Measured properties

Si (n-type) was studied experimentally, and its thermal conductivity equals 1.45 W/(cm K).
InAs0.8P0.2 (polycrystal, melt-grown, 1000 K) was studied experimentally, and its thermal conductivity equals 0.06 W/(cm K).
Au (298 K) was studied experimentally, and its thermal conductivity equals 3 W/(cm K).
Ni (at least 99.9% pure, 800 K) was studied experimentally, and its thermal conductivity equals 0.674 W/(cm K).